Measured properties

Experiment gives AlN (P63mc, wurtzite, for Al-N) a bond length of 1.87 Å.
Experiment gives CaCrO4 (I41/amd, chromatite, zircon type, mean over CrO4 tetrahedron, for Cr-O) a bond length of 1.64 Å.
Experiments find that UMn2Ge2 (I4/mmm, ThCr2Si2 type, for U-Mn) has a bond length of 3.364 Å.
Experiment gives Hg (R-3m, A10, for Hg-Hg) a bond length of 3 Å.
Experiments find that Tl2MnF5(H2O) (equatorial F, medium bond, for Mn-F) has a bond length of 1.845 Å.
Experiments find that Co (P63/mmc, α, hcp, average over the 12 near neighbours, for Co-Co) has a bond length of 2.5 Å.
Experiments find that FeSe2 (Pnnm, marcasite, for Se-Se) has a bond length of 2.55 Å.
Experiment gives Bi2O3 (P21/c, α, shortest bond at Bi(1) site, for Bi-O) a bond length of 2.08 Å.
Experiments find that CaI2 (6-coordinated, for Ca-I) has a bond length of 3.12 Å.
Experiments find that Lu3Al5O12 (garnet, octahedral Al site, for Al-O) has a bond length of 1.939 Å.
Experiments find that PbO (Pbcm, massicot, for Pb-O) has a bond length of 2.214 Å.
Experiments find that ZnSb (Pbca, for Zn-Zn) has a bond length of 2.82 Å.
Experiment gives TiO2 (P42/mnm, rutile, the other two bonds, for Ti-O) a bond length of 1.984 Å.
Experiments find that SiO2 (low quartz (α-quartz), shorter of two Si-O distances, for Si-O) has a bond length of 1.597 Å.
Experiments find that InAs (F-43m, zincblende, derived from lattice constant, for In-As, 291 K) has a bond length of 2.621 Å.
Experiments find that CaMgSi2O6 (C2/c, diopside, C-centered clinopyroxene, mean of 6, M1 site, for Mg-O) has a bond length of 2.077 Å.